Values from experiment

Q: What optical gap has been measured for TiO1.85C0.15 (film, C-doped TiO2, flame-oxidised Ti, absorption edge 535 nm)?
A: 2.32 eV.

Task: give the experimental result for WO3 (film, anodic film crystallised under argon, photocurrent spectroscopy).
Answer: optical gap 2.75 eV

Q: What optical gap has been measured for Ge40Se60 (amorphous, film, evaporated, as-deposited, Tauc plot)?
A: 1.45 eV.

Task: give the experimental result for GaN (film, approximate, single-crystal layer in LED structure on SiC/Si(111), spectroscopic ellipsometry).
Answer: optical gap 3.4 eV

Task: give the experimental result for CdS (P63mc, film, wurtzite, direct, Al-doped, Al/Cd 0.05 in bath, Tauc plot from absorbance).
Answer: optical gap 2.37 eV

Task: give the experimental result for Si (amorphous, film, hydrogenated a-Si:H, approximate).
Answer: optical gap 1.9 eV

Task: give the experimental result for Si (film, hydrogenated polycrystalline film, hot-wire CVD, undoped, sqrt(alpha) versus E plot).
Answer: optical gap 1.1 eV

Q: What optical gap has been measured for SnS (amorphous, film, indirect, chemical bath deposited)?
A: 1.51 eV.